Reported measurements

In the laboratory, LiFePO4F (triclinic) shows a unit cell of c = 5.152 Å.
In the laboratory, (NH4)3Co(NO2)6 (Fm-3, K3Co(NO2)6 type) shows a unit cell of a = 10.78 Å.
In the laboratory, Sr3Ca0.7Eu0.3Nb2O9 (P63/mmc, powder, hexagonal perovskite) shows a unit cell of a = 5.79 Å, c = 14.177 Å.
In the laboratory, Tl2Ca2Ba2Cu3O10 (2223, pseudo-tetragonal) shows a unit cell of a = 5.4 Å.